Experimental results

Q: What ferroelectric Curie temperature has been measured for KNbO3 (cubic to tetragonal)?
A: 693 K.

Q: What ferroelectric Curie temperature has been measured for BiFeO3 (rhombohedrally distorted perovskite, approximate)?
A: 1103 K.

Task: give the experimental result for Ba0.7Sr0.3TiO3 (bulk, approximate value).
Answer: ferroelectric Curie temperature 300 K

Task: give the experimental result for Sr0.75Ba0.25Nb2O6 (tetragonal).
Answer: ferroelectric Curie temperature 333 K

Task: give the experimental result for GeTe (approximate, rhombohedral to cubic transition).
Answer: ferroelectric Curie temperature 700 K

Q: What ferroelectric Curie temperature has been measured for SrBi2Nb1.333Ta0.667O9?
A: 625 K.

Task: give the experimental result for CoCr2O4 (cubic).
Answer: ferroelectric Curie temperature 26 K

Task: give the experimental result for SrAlF5.
Answer: ferroelectric Curie temperature 695 K

Task: give the experimental result for BiFeO3 (rhombohedrally distorted perovskite).
Answer: ferroelectric Curie temperature 1143 K

Task: give the experimental result for Cr2BeO4.
Answer: ferroelectric Curie temperature 28 K

Q: What ferroelectric Curie temperature has been measured for LiNbO3?
A: 1420 K.

Task: give the experimental result for Sr0.56Ba0.44MnO3 (P4mm, tetragonal perovskite, approximate, quoted for x = 0.44 and 0.45 together).
Answer: ferroelectric Curie temperature 350 K

Task: give the experimental result for Ba0.96La0.02667TiO3 (ceramic).
Answer: ferroelectric Curie temperature 318 K

Task: give the experimental result for PbZr0.52Ti0.48O3 (powder).
Answer: ferroelectric Curie temperature 630 K

Task: give the experimental result for PbTiO3 (bulk).
Answer: ferroelectric Curie temperature 763 K

Task: give the experimental result for CuO (magnetically induced ferroelectricity, upper temperature limit).
Answer: ferroelectric Curie temperature 230 K

Q: What ferroelectric Curie temperature has been measured for Bi0.71Ba0.29Fe0.71Ti0.29O3 (ceramic, with 1.2 mol% MnO2 added)?
A: 779 K.

Q: What ferroelectric Curie temperature has been measured for Ba0.55Sr0.45TiO3?
A: 254 K.

Q: What ferroelectric Curie temperature has been measured for Zn0.91Li0.09O (P63mc, ceramic, wurtzite, nominal Li content 0.1, refined 0.09)?
A: 470 K.

Task: give the experimental result for (NH4)HSO4.
Answer: ferroelectric Curie temperature 271 K

Q: What ferroelectric Curie temperature has been measured for KTa0.97Nb0.03O3?
A: 37 K.

Q: What ferroelectric Curie temperature has been measured for SbSI?
A: 291 K.

Task: give the experimental result for K4Os(CN)6(H2O)3.
Answer: ferroelectric Curie temperature 271 K

Q: What ferroelectric Curie temperature has been measured for LiTaO3 (congruent-grown composition, not exactly stoichiometric)?
A: 890 K.